Researchers measured Ce (hexagonal) and found that its unit cell is a = 3.68 Å, c = 11.92 Å.

Researchers measured NiS2 (Pa-3, pyrite) and found that its unit cell is a = 5.677 Å.

Researchers measured Fe2V4O13 (monoclinic) and found that its unit cell is a = 8.3 Å, b = 9.404 Å, c = 14.56 Å.

Researchers measured K7H7Cd15Sn12Se46 (cubic, approximate K/H ratio) and found that its unit cell is a = 23.09 Å.

Researchers measured OsB (P-6m2, WC type) and found that its unit cell is a = 2.876 Å, c = 2.871 Å.

Researchers measured Ca6Si2(OH)12(CO3)2(SO4)2(H2O)24 (P63, thaumasite) and found that its unit cell is a = 11.046 Å, c = 10.409 Å.

When K0.5Na0.5NbO3 (ceramic, orthorhombic perovskite, 298 K) is measured, the unit cell is a = 3.955 Å, b = 5.638 Å, c = 5.678 Å.

When Ce (Fm-3m, α (fcc), low-temperature allotrope) is measured, the unit cell is a = 4.85 Å.